Values from experiment

According to lab measurements, YBa2Cu3O7 (film, orthorhombic, oxygen-annealed 200 A film on MgO) has a superconducting temperature of 92 K.

According to lab measurements, Nb0.47Ta0.53 (Im-3m, A2) has a superconducting temperature of 6.2 K.

In the laboratory, InHg shows a superconducting temperature of 3.8 K.

According to lab measurements, Tl2Ba2CaCu2O8 (Tl-2212, one sample of several) has a superconducting temperature of 101 K.